When Tl (from heat capacity at T near half the Debye temperature, calorimetric) is measured, the Debye temperature is 90 K. Researchers measured ZrC (per gram-atom of alloy, calorimetric) and found that its Debye temperature is 649 K. When MgO (elastic, 298 K) is measured, the Debye temperature is 936 K. When H2 (solid, para-hydrogen, for T near half the Debye temperature, calorimetric) is measured, the Debye temperature is 115 K.